Laboratory data

As measured, SiC (6H, n-type, Si face, with Ag, 300 K) is found to have a Schottky barrier for electrons of 0.83 eV. As measured, AgInSe2 (ideality factor 1.95, with Ni) is found to have a Schottky barrier for electrons of 0.55 eV.